Values from experiment

According to lab measurements, Cu2ZnSnS4 (300 K) has a thermal conductivity of 4.72 W/(m K). In the laboratory, K8In8Sn38 (clathrate-I, 298 K) shows a thermal conductivity of 1.3 W/(m K).